Measured properties

Task: give the experimental result for NiK(PO3)3 (R3).
Answer: unit cell a = 10.09 Å, c = 6.97 Å

Task: give the experimental result for Gd2Ge2O7 (L1 type, triclinic).
Answer: unit cell a = 18.5 Å, b = 6.8 Å, c = 6.86 Å

Task: give the experimental result for Pd3Pb (Pm-3m, L1_2).
Answer: unit cell a = 4.04 Å

Q: What unit cell has been measured for SrLaGaO4 (I4/mmm, K2NiF4 type)?
A: a = 3.84 Å, c = 12.68 Å.